CaO (for Ca, 1273 to 1673 K) by measurement -> activation energy of diffusion 34.6 kcal/mol
Ti (polycrystal, β, lower-energy term of two listed, for Cr, 1223 to 1873 K) by measurement -> activation energy of diffusion 35.1 kcal/mol
CaTiSiO5 (titanite, approximate, linear Arrhenius part of gas release, for He) by measurement -> activation energy of diffusion 45 kcal/mol
Ti (Im-3m, bcc, commercial Ti, purity 99.7%, for Nb, 1269 to 1537 K) by measurement -> activation energy of diffusion 39.3 kcal/mol
Nb0.05Ti0.95 (polycrystal, for U, 1173 to 1673 K) by measurement -> activation energy of diffusion 40.7 kcal/mol
Co (polycrystal, for C, 873 to 1673 K) by measurement -> activation energy of diffusion 34 kcal/mol
Fe0.527Al0.473 (polycrystal, for Co) by measurement -> activation energy of diffusion 79 kcal/mol
LaH2.85 (approximate value, for H) by measurement -> activation energy of diffusion 3 kcal/mol
Fe (γ, for H) by measurement -> activation energy of diffusion 9.95 kcal/mol
Ag (for Au, 903 to 1283 K) by measurement -> activation energy of diffusion 48.28 kcal/mol
AgCl (pure, for Ag, 433 to 623 K) by measurement -> activation energy of diffusion 20.5 kcal/mol
Co2TiO4 (for Co, 1273 to 1473 K) by measurement -> activation energy of diffusion 95 kcal/mol